Experimental results

LaTe (Fm-3m, powder, NaCl structure) | measured | unit cell a = 6.42 Å
Be12Mo (tetragonal) | measured | unit cell a = 7.271 Å, c = 4.234 Å
N2 (P63/mmc, β, A3, 40 K) | measured | unit cell a = 4.04 Å, c = 6.62 Å
Tl2CrF5(H2O) (J1_1 (K2PtCl6 type)) | measured | unit cell a = 8.43 Å
Pb10Cu(CrO4)6(SiO4)2F2 (iranite, triclinic, natural mineral) | measured | unit cell a = 9.57 Å, b = 11.42 Å, c = 10.84 Å
Rb2Ag2GeS4 (monoclinic) | measured | unit cell c = 6.29 Å
FeS (P63/mmc, NiAs type, basal-plane metal-metal distance) | measured | unit cell a = 3.45 Å
Fe0.6Tc0.4 (P42/mnm, sigma, annealed at 700 C) | measured | unit cell a = 9.01 Å, c = 4.713 Å
La1.85Sr0.15Cu0.7Ni0.3O4 (I4/mmm, tetragonal K2NiF4 type, 298 K) | measured | unit cell a = 3.797 Å, c = 13.046 Å
Tl2Ba2CuO6 (polycrystal, Tl-2201, tetragonal, in multiphase sample, Tl-deficient) | measured | unit cell a = 3.872 Å, c = 23.15 Å
ZrC0.63 (Fm-3m, B1 (NaCl)) | measured | unit cell a = 4.694 Å
LaBa1.8Ca0.2Cu3O7 (powder, La-123, perovskite-related, oxygen content 7+delta) | measured | unit cell a = 3.914 Å, c = 11.73 Å